When BeO is measured, the bulk modulus is 220 GPa.
When SiO2 (quartz, 3rd-order Birch-Murnaghan fit) is measured, the bulk modulus is 37.12 GPa.
When V (cubic, from single-crystal elastic constants, 300 K) is measured, the bulk modulus is 155.1 GPa.
Researchers measured CdSe (6-coordinate, high-pressure phase) and found that its bulk modulus is 74 GPa.
When Au (polycrystal, adiabatic, polycrystalline average, 298 K) is measured, the bulk modulus is 172 GPa.
When Mg0.75Fe0.36Al1.90O4 (Fd-3m, pleonaste, spinel, adiabatic, 298 K) is measured, the bulk modulus is 198.7 GPa.
When Mg1.8Fe0.2SiO4 (Pnma, olivine, isothermal, 300 K) is measured, the bulk modulus is 128 GPa.
When K0.98Na0.02AlSi3O8 (sanidine, isothermal, K' fixed at 4) is measured, the bulk modulus is 57.2 GPa.
When Ga (300 K) is measured, the bulk modulus is 56.9 GPa.
When Be2B (adiabatic, 298 K) is measured, the bulk modulus is 124 GPa.
When PbZr0.5Ti0.5O3 (ceramic, sample possibly porous) is measured, the bulk modulus is 76 GPa.
Researchers measured Bi2Sr2CaCu2O8 (Bi2212) and found that its bulk modulus is 68.6 GPa.
Researchers measured NaFe4Sb12 (filled skutterudite) and found that its bulk modulus is 85 GPa.
When LiF (Fm-3m, rocksalt, low-temperature limit) is measured, the bulk modulus is 69.8 GPa.
When Hg2Cl2 (tetragonal, isothermal, Hill average of single-crystal constants, 298 K) is measured, the bulk modulus is 19.98 GPa.
Researchers measured Al (polycrystal, commercial-purity foil, above 99%) and found that its bulk modulus is 71.9 GPa.
When SiO2 (stishovite, isothermal) is measured, the bulk modulus is 313 GPa.
Researchers measured Ta (from single-crystal elastic constants, 453 K) and found that its bulk modulus is 188 GPa.
When CaMgSiO4 (monticellite, pressure derivative assumed 4) is measured, the bulk modulus is 113 GPa.
When CuCl (F-43m, zincblende, low-temperature limit) is measured, the bulk modulus is 46 GPa.
Researchers measured Na (bcc) and found that its bulk modulus is 6.815 GPa.
Researchers measured Cu (measurement temperature between 1 and 300 K) and found that its bulk modulus is 137 GPa.
Researchers measured Ca6Al2(SO4)3(OH)12(H2O)26 (ettringite) and found that its bulk modulus is 27.3 GPa.
When Ne (solid, 20 K) is measured, the bulk modulus is 0.826 GPa.